Values from experiment

Researchers measured ThGeO4 (I41/amd, powder, zircon, 3rd order Birch-Murnaghan fit, 298 K) and found that its bulk modulus is 166 GPa.
Researchers measured MnF2 (P42/mnm, rutile, from measured elastic constants, 293 K) and found that its bulk modulus is 88.3 GPa.
Researchers measured LiI (Fm-3m, NaCl structure, Murnaghan fit to 45 kbar) and found that its bulk modulus is 16.84 GPa.
When Pd (298 K) is measured, the bulk modulus is 190 GPa.
When Cu (cubic, 298 K) is measured, the bulk modulus is 135.3 GPa.
Researchers measured Ir (Fm-3m, fcc, MgO pressure medium, to 35 GPa, 300 K) and found that its bulk modulus is 360 GPa.
Researchers measured PbSe (adiabatic, 298 K) and found that its bulk modulus is 54.1 GPa.
Researchers measured SiO2 (P42/mnm, stishovite) and found that its bulk modulus is 340 GPa.
When Na (measurement temperature between 1 and 300 K) is measured, the bulk modulus is 6.8 GPa.
When Be4B (adiabatic, 298 K) is measured, the bulk modulus is 123 GPa.
When Ca3Al2Si3O12 (grossular, adiabatic, 298 K) is measured, the bulk modulus is 170 GPa.
When CdAl2S4 (chalcopyrite) is measured, the bulk modulus is 44.6 GPa.
Researchers measured SrF2 (adiabatic) and found that its bulk modulus is 71.4 GPa.
Researchers measured AlN (P63mc, wurtzite, derived from measured elastic constants) and found that its bulk modulus is 210 GPa.
Researchers measured KI (Fm-3m, rock salt, from stiffness constants) and found that its bulk modulus is 11.73 GPa.
When Cr2GaC (MAX 211) is measured, the bulk modulus is 188 GPa.
Researchers measured Ca5(PO4)3OH (hydroxyapatite, mineral) and found that its bulk modulus is 89 GPa.
When AlN (P63mc, wurtzite, adiabatic, derived from single-crystal stiffnesses, 300 K) is measured, the bulk modulus is 210 GPa.
Researchers measured Ti2O3 (R-3c, corundum, isothermal, K' fixed at 4, 298 K) and found that its bulk modulus is 186 GPa.
Researchers measured Kr (solid) and found that its bulk modulus is 3.44 GPa.
Researchers measured VI2 and found that its bulk modulus is 27.4 GPa.
Researchers measured SiO2 (P42/mnm, stishovite, isothermal, 298 K) and found that its bulk modulus is 291 GPa.
When CdSe is measured, the bulk modulus is 55 GPa.
Researchers measured FeS2 (pyrite, adiabatic, 298 K) and found that its bulk modulus is 142.7 GPa.